Measured properties

formula, source, unit cell
"Pb9Sb8S21 (semseyite, monoclinic)", experimental, c = 24.46 Å
Sn (β (white tin)), experimental, "a = 5.831 Å, c = 3.181 Å"
La3Si2, experimental, "a = 7.87 Å, c = 4.5 Å"
EuGeS3 (triclinic), experimental, "a = 8.468 Å, b = 11.76 Å, c = 8.389 Å"
K2Pd(SO3)2(H2O), experimental, "a = 7.037 Å, b = 14.749 Å, c = 7.441 Å"
"Ca10(PO4)6(OH)2 (hydroxyapatite, hexagonal)", experimental, c = 6.882 Å
Fe1.4Cr0.6ZrH3.1 (P63/mmc), experimental, "a = 5.327 Å, c = 8.701 Å"
"Zn0.98Mn0.02O (P63mc, powder, wurtzite, 300 K)", experimental, "a = 3.252 Å, c = 5.212 Å"
AgGaGeS4, experimental, "a = 12.028 Å, b = 22.918 Å, c = 6.874 Å"
PbCu(AsO4)(OH) (duftite-α), experimental, "a = 7.788 Å, b = 9.223 Å, c = 6.001 Å"
"Ba3GaAs3 (orthorhombic, 200 K)", experimental, "a = 13.359 Å, b = 19.979 Å, c = 6.801 Å"
"Pr1.106Fe4B4 (P42/n, commensurate superstructure cell, 298 K)", experimental, c = 74.18 Å
"(Gd1.26Ce0.33La0.21Zr0.18U0.02)(Ti1.50Zr0.50)O7.26 (Fd-3m, ceramic, pyrochlore, phase in multiphase ceramic, average EDS composition, 298 K)", experimental, a = 10.184 Å
"Ti3Sn0.5Al0.5C2 (P63/mmc, polycrystal, 312 MAX phase)", experimental, "a = 3.105 Å, c = 18.579 Å"
"Ni12P5 (I4/m, LT, Ni12P5 type)", experimental, a = 8.649 Å
"Tl2CrF5(H2O) (Fm-3m, K2PtCl6 type (J1_1))", experimental, a = 8.43 Å
ErSCl (FeOCl type), experimental, "a = 5.31 Å, b = 3.96 Å, c = 7.45 Å"
ZnH2P2O7, experimental, "a = 9.66 Å, b = 12.65 Å, c = 9.099 Å"
Ru2B3 (hexagonal), experimental, "a = 2.905 Å, c = 12.81 Å"
Zr (hexagonal), experimental, "a = 3.232 Å, c = 5.147 Å"
CuCaAsO4OH (conichalcite), experimental, "a = 7.43 Å, b = 9.22 Å, c = 5.86 Å"
"InAs (temperature approximate, 873 K)", experimental, a = 6.08 Å
"PbO (red, tetragonal)", experimental, "a = 3.968 Å, c = 5.011 Å"
EuScO3 (orthorhombic), experimental, "a = 5.51 Å, b = 5.76 Å, c = 7.94 Å"